Experimental results

composition & method & Abbe number \\
\hline
CaF2 (cubic) & experiment & 95 \\
NaCl (infrared, from indices at 8, 10 and 12 um) & experiment & 19.8 \\
CaF2 & experiment & 95.5 \\
ZnS (for 8-12 um infrared band, not visible) & experiment & 23 \\
NaCl (Fm-3m, rocksalt) & experiment & 42.8 \\
SiO2 (quartz, along c) & experiment & 68.7 \\
CaF2 (Fm-3m, fluorite) & experiment & 95.3 \\
CaF2 (fluorite) & experiment & 94 \\
CaCO3 (calcite, in the basal plane, 293 K) & experiment & 48.95 \\
MgAl2O4 & experiment & 60.8 \\
CaCO3 (R-3c, calcite, in the basal plane, 293 K) & experiment & 50 \\
SiO2 (quartz, along c) & experiment & 68.565 \\
CaF2 (e-line Abbe number) & experiment & 94.6 \\
Al2O3 (sapphire, in the basal plane) & experiment & 71.8 \\
MgF2 (P42/mnm, rutile, in the basal plane) & experiment & 106.21 \\
SiO2 (amorphous, fused silica, 293 K) & experiment & 67.78 \\